Researchers measured FeMn2O4 (spinel) and found that its magnetic order is ferrimagnetic.